Laboratory data

Measurements on Si (heavy holes, 4 K) yield a hole mass of 0.53 m_e.
By experiment, one obtains for InSb (directional geometric average mass) a hole mass of 0.4 m_e.
Measurements on GaAs (heavy hole, along [100]) yield a hole mass of 0.4 m_e.
By experiment, one obtains for Si (averaged curvature mass, heavy holes, 300 K) a hole mass of 0.5 m_e.
By experiment, one obtains for GaN (300 K) a hole mass of 0.8 m_e.
By experiment, one obtains for Ge (density-of-states, 300 K) a hole mass of 0.4 m_e.
Measurements on Si (approximate scalar mass, heavy holes) yield a hole mass of 0.5 m_e.
Measurements on CdS yield a hole mass of 0.5 m_e.